{"formula": "MgO (mostly from low-temperature calorimetry)", "source": "experimental", "Debye temperature [K]": 890}
{"formula": "NaCl (Fm-3m, NaCl type, from X-ray Debye-Waller factors, diffraction)", "source": "experimental", "Debye temperature [K]": 278}
{"formula": "I8Sb8Sn38 (Pm-3n, powder, type-I clathrate, diffraction)", "source": "experimental", "Debye temperature [K]": 159}
{"formula": "NiO (trigonal, elastic, 296 K)", "source": "experimental", "Debye temperature [K]": 579.2}
{"formula": "ZrC (per gram-atom basis, average or preferred value, elastic)", "source": "experimental", "Debye temperature [K]": 700}
{"formula": "Re (hexagonal)", "source": "experimental", "Debye temperature [K]": 430}
{"formula": "AgBr (at T about half the Debye temperature, calorimetric)", "source": "experimental", "Debye temperature [K]": 140}
{"formula": "Li (Debye fit where heat capacity is half the Dulong-Petit value, calorimetric)", "source": "experimental", "Debye temperature [K]": 400}
{"formula": "CsCl (Pm-3m, CsCl structure, low-temperature limit, calorimetric, 0 K)", "source": "experimental", "Debye temperature [K]": 174}
{"formula": "Li (Debye fit near T/theta = 0.3, calorimetric)", "source": "experimental", "Debye temperature [K]": 420}
{"formula": "HgTe (low-temperature limit)", "source": "experimental", "Debye temperature [K]": 148}
{"formula": "Cu (from Bloch-Grüneisen function, resistivity)", "source": "experimental", "Debye temperature [K]": 320}
{"formula": "LiF (at T about half the Debye temperature, calorimetric)", "source": "experimental", "Debye temperature [K]": 680}
{"formula": "Pu (low-temperature value)", "source": "experimental", "Debye temperature [K]": 150}
{"formula": "Bi (low temperature, calorimetric)", "source": "experimental", "Debye temperature [K]": 117}
{"formula": "NbB2 (300 K)", "source": "experimental", "Debye temperature [K]": 720}
{"formula": "Tl (P63/mmc, hcp, calorimetric)", "source": "experimental", "Debye temperature [K]": 94}
{"formula": "Ag (Fm-3m, fcc, calorimetric)", "source": "experimental", "Debye temperature [K]": 220}
{"formula": "Y0.7Th0.3C1.58 (I-43d, sesquicarbide, Pu2C3 type, calorimetric)", "source": "experimental", "Debye temperature [K]": 346}
{"formula": "La0.9Th0.1C1.6 (I-43d, sesquicarbide, Pu2C3 type, calorimetric)", "source": "experimental", "Debye temperature [K]": 274}
{"formula": "KBr (room temperature fit, calorimetric, 298 K)", "source": "experimental", "Debye temperature [K]": 177}
{"formula": "Pb (elastic, 300 K)", "source": "experimental", "Debye temperature [K]": 91}
{"formula": "Ca (Debye fit to heat capacity where Cv is about half the Dulong-Petit value, calorimetric)", "source": "experimental", "Debye temperature [K]": 230}
{"formula": "BN (P63/mmc, hexagonal, 300 K)", "source": "experimental", "Debye temperature [K]": 323}